Measured properties

TbH2 (Fm-3m, fluorite type, upper of two transitions) | measured | Néel temperature 21 K
EuIn3 (in 6.5 kOe field) | measured | Néel temperature 10 K
NiWO4 (wolframite) | measured | Néel temperature 67 K
GdVO4 (I41/amd) | measured | Néel temperature 2.49 K